Task: give the experimental result for Y3Al0.2Cr0.2Fe4.6O12 (Ia-3d, powder, garnet, against α-Fe at room temperature; octahedral (a) site, for Fe, 298 K).
Answer: isomer shift 0.34 mm/s